Measured properties

Experiments find that MgSiO3 (clinoenstatite, 298.15 K) has a standard entropy of 67.7 J/(mol K).

Experiments find that MgO (periclase, 298 K) has a standard entropy of 26.951 J/(mol K).